K (low-temperature limit, from T^3 term at 0.25-0.53 K, calorimetric) was studied experimentally, and its Debye temperature equals 90 K.

As measured, Mg (Debye fit where heat capacity is half the Dulong-Petit value, calorimetric) is found to have a Debye temperature of 318 K.

Ni (cubic, elastic, 0 K) was studied experimentally, and its Debye temperature equals 476 K.

Nb3Ir (Pm-3n, A15) was studied experimentally, and its Debye temperature equals 377 K.

Mo (enriched isotope Mo-100, calorimetric) was studied experimentally, and its Debye temperature equals 440 K.

Gd (α, value at 0 K, calorimetric) was studied experimentally, and its Debye temperature equals 169 K.

As measured, Tb (from heat capacity near T = half theta, calorimetric) is found to have a Debye temperature of 175 K.

(La0.925Sr0.075)2CuO4 (calorimetric) was studied experimentally, and its Debye temperature equals 390 K.

Zr0.92Y0.16O2.08 (Fm-3m, fluorite, Hill average of single-crystal elastic constants, elastic, 298 K) was studied experimentally, and its Debye temperature equals 552 K.

C (Fd-3m, diamond) was studied experimentally, and its Debye temperature equals 1890 K.

As measured, Ni (average over temperature range, calorimetric) is found to have a Debye temperature of 456 K.

AgCl (cubic) was studied experimentally, and its Debye temperature equals 162 K.